Laboratory data

Q: What density has been measured for C (Fd-3m, diamond, approximate value)?
A: 3.5 g/cm³.

Task: give the experimental result for H2O (R-3c, ice IV, 110 K).
Answer: density 1.272 g/cm³

Q: What density has been measured for NaAl3(PO4)2(OH)4 (P21/c, brazilianite)?
A: 2.983 g/cm³.

Task: give the experimental result for Sr(OH)2(H2O)8 (298 K).
Answer: density 1.9 g/cm³

Task: give the experimental result for Ca (293 K).
Answer: density 1.54 g/cm³

Q: What density has been measured for MgZn2 (P21/m, η', distorted Ni2In (B8_2) type, density from lattice constants, precipitate in Al-Zn-Mg alloy)?
A: 4.34 g/cm³.

Task: give the experimental result for Be3Al2Si6O18 (beryl, emerald variety (Cr-bearing), average, from specific gravity).
Answer: density 2.72 g/cm³

Q: What density has been measured for BaHo2S4 (Pnma, CaFe2O4 type)?
A: 5.5 g/cm³.

Q: What density has been measured for Ca2Al(OH)6Al(OH)4(H2O)3 (C2AH8)?
A: 1.89 g/cm³.

Q: What density has been measured for Fe20Ni60B20 (amorphous, 298 K)?
A: 7.94 g/cm³.

Q: What density has been measured for Ir2S3?
A: 10.2 g/cm³.

Task: give the experimental result for SiO2 (quartz (amethyst)).
Answer: density 2.65 g/cm³

Q: What density has been measured for Bi?
A: 9.84 g/cm³.

Task: give the experimental result for MnCl2 (298 K).
Answer: density 3 g/cm³

Task: give the experimental result for YH3.
Answer: density 3.946 g/cm³

Task: give the experimental result for MoO3 (molybdite).
Answer: density 4.72 g/cm³

Task: give the experimental result for Pu (α (simple monoclinic)).
Answer: density 19.86 g/cm³

Task: give the experimental result for Tl2SiS3 (triclinic, experimental density).
Answer: density 5.62 g/cm³

Q: What density has been measured for NiS (R3m, millerite)?
A: 5.25 g/cm³.

Task: give the experimental result for Fe (298 K).
Answer: density 7.88 g/cm³

Q: What density has been measured for Ta (Im-3m, bcc, 293 K)?
A: 16.67 g/cm³.

Task: give the experimental result for CaCr2O7(H2O)3 (303 K).
Answer: density 2.37 g/cm³

Task: give the experimental result for MoCl4.
Answer: density 3.192 g/cm³

Q: What density has been measured for CaSO4(H2O)2 (gypsum, specific gravity)?
A: 2.3 g/cm³.